Laboratory data

formula & method & diffusion prefactor D0 [cm²/s] \\
\hline
Pd (low hydrogen concentration, for H, 223 to 873 K) & experiment & 0.0029 \\
In0.45Pb0.55 (polycrystal, for Ag, 403 to 523 K) & experiment & 0.0044 \\
Yb (polycrystal, α, for Yb, 823 to 983 K) & experiment & 0.034 \\
Zr (α, for H) & experiment & 0.00773 \\
GaSb (for Sn, 593 to 923 K) & experiment & 2.4e-05 \\
Au (Fm-3m, fcc, for Au) & experiment & 0.04 \\
Hf (polycrystal, β, contains 2.7% Zr, for Hf, 2058 to 2433 K) & experiment & 0.0048 \\
Cu (volume diffusion, for Ag, 973 to 1173 K) & experiment & 0.046 \\
Ti (beta, first of two exponential terms, for Co, 1183 to 1923 K) & experiment & 0.012 \\
Pb (for Hg) & experiment & 0.36 \\
GaAs (for Li, 523 to 773 K) & experiment & 0.53 \\
Si (intrinsic, singly negative vacancy term, for P) & experiment & 4.44 \\
GaAs (low doping, neutral-vacancy term, for S) & experiment & 0.019 \\
Cu (fcc, for Cu) & experiment & 0.78 \\
Nb0.631Zr0.369 (for Nb) & experiment & 3.3 \\
Cu (second term of two-exponential fit, for Cu, 573 to 1334 K) & experiment & 4.5 \\
Ni (for H, 298 to 673 K) & experiment & 0.00402 \\
Ni (second term of two-exponential fit, for Ni, 815 to 1670 K) & experiment & 370 \\
Cu (for D, 673 to 923 K) & experiment & 0.0062 \\
Pd0.4Ag0.6 (for T) & experiment & 0.007 \\
Al (for Mn, 773 to 923 K) & experiment & 1275 \\
Au0.447Cu0.553 (interdiffusion, for Cu, 659 to 827 K) & experiment & 0.828 \\
LiNbO3 (paired with 1.1 eV activation energy, for H) & experiment & 4 \\
C (P63/mmc, polycrystal, graphite, ZTA high-density graphite, trap-limited, for U) & experiment & 622000 \\
Zn0.9965Ag0.0035 (for Zn, in the basal plane, 618 to 693 K) & experiment & 0.22 \\
ZnS (for Al, 1073 to 1273 K) & experiment & 0.000569 \\
Ti (Im-3m, β (bcc), low-temperature range of non-Arrhenius data, for Mo, 1173 to 1523 K) & experiment & 0.008 \\
CdTe (for Au) & experiment & 67 \\
Fe (polycrystal, α, ferromagnetic, for Mn, 973 to 1033 K) & experiment & 1.49 \\
ZrO2 (monoclinic, self-diffusion, pO2 0.4 atm, for O, 1073 to 1273 K) & experiment & 0.00973 \\
Ru0.7W0.3 (interdiffusion, from highest temperatures, for Ru) & experiment & 1.8e-05 \\
Si (intrinsic diffusion, with Q = 3.51 eV, for P) & experiment & 0.6 \\